compound & method & Debye temperature [K] \\
\hline
NbC0.98 (Fm-3m, B1 (NaCl type), calorimetric) & experiment & 546 \\